According to lab measurements, CaNa(PO3)3 (incongruent) has a melting point of 1013 K.
In the laboratory, Hg (hR3-Hg) shows a melting point of 234.32 K.
In the laboratory, NaNO3 shows a melting point of 583 K.
In the laboratory, SrF2 (cubic) shows a melting point of 1710 K.
In the laboratory, NaF shows a melting point of 1291 K.
In the laboratory, ICl (lower-melting of two polymorphs) shows a melting point of 287 K.
In the laboratory, Cu2SnS3 (melting or peritectic decomposition) shows a melting point of 1147 K.
In the laboratory, Zr shows a melting point of 2120 K.
According to lab measurements, MoO3 (orthorhombic) has a melting point of 1074 K.
According to lab measurements, CdGa2Se4 has a melting point of 1250 K.
In the laboratory, SrO (cubic) shows a melting point of 2923 K.
According to lab measurements, H2SeO4 (orthorhombic) has a melting point of 335.6 K.
According to lab measurements, Au (ITS-90 fixed point) has a melting point of 1337.3 K.
According to lab measurements, HfC has a melting point of 4110 K.
According to lab measurements, FeTiO3 (trigonal) has a melting point of 1640 K.
In the laboratory, MnBi shows a melting point of 718 K.